Values from experiment

TlCl (Pm-3m, CsCl type, indirect X6+ x R6- exciton, from 1s-2s separation, 4.2 K) | measured | exciton binding energy 23 meV
CdS | measured | exciton binding energy 30 meV
ZnO (P63mc, wurtzite, A, B and C excitons) | measured | exciton binding energy 60 meV
CsPbBr3 (film, solution-processed polycrystalline film) | measured | exciton binding energy 33 meV